Laboratory data

compound, source, reflectance [%]
"Au (film, at 1611 nm)", measured, 98
"AuSb2 (aurostibite, polished ore mineral, visible light, rounded)", measured, 61
"Rh (at 9000 nm, polished surface)", measured, 95
"AgSbS2 (Cc, at 400 nm, miargyrite, R1, lower of two polarisations)", measured, 32